composition, source, Curie temperature [K]
EuO, measured, 69
Au4V, measured, 53
"NdFe10Cr2 (I4/mmm, ThMn12 type)", measured, 530
Y2Fe17, measured, 332
Al0.21Fe1.79O3 (ε), measured, 480
"La0.67Ca0.33MnO3 (polycrystal, in field below 1 Oe)", measured, 261
TbCoC2, measured, 30
"Sm3Fe5O12 (Ia-3d, garnet)", measured, 550